composition	magnetic order (measured)
Mn5Si3 (noncollinear)	antiferromagnetic
Ni3.035Al0.965 (Pm-3m, Cu3Au type, weakly ferromagnetic)	ferromagnetic
DyAl (weak field, metamagnetic, non-collinear)	antiferromagnetic
Sm (α-rhombohedral)	antiferromagnetic
CdCr2S4 (Fd-3m, spinel)	ferromagnetic
Fe2Ge (P63/mmc, Ni2In type)	ferromagnetic
Ce0.6La0.4Ru2Si2 (I4/mmm, ThCr2Si2 type)	antiferromagnetic
PrCu2Si2 (4.2 K)	antiferromagnetic
DyCrO4 (I41/amd, zircon)	ferromagnetic
Co78P22 (amorphous, electrodeposited)	ferromagnetic
Cr0.934Ru0.066	antiferromagnetic
Cr2TeO6 (tetragonal)	antiferromagnetic
FeRh (zero field, 4.2 K)	antiferromagnetic
Co2FeSi (full Heusler)	ferromagnetic
EuRh6B4	ferromagnetic
BiFeO3 (perovskite, canted, incommensurate long-range spin spiral)	antiferromagnetic
HoPdBi (F-43m, half-Heusler)	antiferromagnetic
Rh2FeSb (tetragonally distorted Heusler)	ferromagnetic
Nd0.5Ca0.5MnO3 (Pnma, orthorhombic perovskite, Mn sublattice, ferromagnetic zigzag chains coupled antiferromagnetically)	antiferromagnetic
Mn (γ, face-centred tetragonal below Néel temperature)	antiferromagnetic
MnSe (fcc)	antiferromagnetic
Cu0.25Co0.75O (ordered rock salt, tetragonal)	antiferromagnetic
GaFeO3 (Pna21, collinear)	ferrimagnetic
Tl2Mn2O7 (Fd-3m, pyrochlore)	ferromagnetic
Gd2.8La0.2Fe5O12 (Ia-3d, garnet)	ferrimagnetic
Ni0.533Pt0.467 (chemically disordered)	ferromagnetic
Nd (at very low temperatures)	antiferromagnetic
Bi2NiMnO6	ferromagnetic
MoCl5	ferromagnetic
ZnFe2O4 (normal spinel, at low temperatures)	antiferromagnetic
NiTiO3	antiferromagnetic
MnCr2S3.5Se0.5 (Fd-3m, spinel)	ferrimagnetic